C (Fd-3m, at 1200 nm, diamond, type I, 300 K) | experimental | refractive index 2.3
PbO (at 670.8 nm, litharge, along c) | experimental | refractive index 2.54
RbBr (at 10600 nm) | experimental | refractive index 1.52
KB5O8(H2O)4 (at 589 nm, middle principal value) | experimental | refractive index 1.436
Bi2O3 (film, at 550 nm, reactively sputtered film) | experimental | refractive index 2.45
ZnO (P63mc, at 632 nm, wurtzite) | experimental | refractive index 2
Na2PtF6 (least principal value) | experimental | refractive index 1.448
Ca4Si2O6(CO3)(OH)2 (at 589 nm, fukalite, greatest principal value) | experimental | refractive index 1.626
Fe(OH)2 (at 589 nm, along c) | experimental | refractive index 1.707
CaY4(SiO4)3O (P63/m, Nd-doped, along c, 300 K) | experimental | refractive index 1.816
PbWO4 (at 589 nm, raspite) | experimental | refractive index 2.3
MgF2 (at 589 nm, sellaite, greatest principal value) | experimental | refractive index 1.39